{"formula": "Ca4Al2Fe2O10", "source": "lab-measured", "melting point [°C]": 1410}
{"formula": "LiBH4", "source": "lab-measured", "melting point [°C]": 268}
{"formula": "TlBr0.4Cl0.6 (minimum of solid-solution melting curve)", "source": "lab-measured", "melting point [°C]": 423}
{"formula": "ThS", "source": "lab-measured", "melting point [°C]": 2330}
{"formula": "CuInP2Se6 (trigonal, incongruent)", "source": "lab-measured", "melting point [°C]": 642}
{"formula": "BaTiO3", "source": "lab-measured", "melting point [°C]": 1610}
{"formula": "B2O3 (glass or hexagonal crystal)", "source": "lab-measured", "melting point [°C]": 450}
{"formula": "LiPF6 (endothermic peak on heating, in equal-mass mixture with Li0.5CoO2, argon)", "source": "lab-measured", "melting point [°C]": 195}
{"formula": "CoCl2 (hexagonal)", "source": "lab-measured", "melting point [°C]": 740}
{"formula": "Rh", "source": "lab-measured", "melting point [°C]": 1950}
{"formula": "MnTiO3", "source": "lab-measured", "melting point [°C]": 1360}
{"formula": "Fe0.95O", "source": "lab-measured", "melting point [°C]": 1371}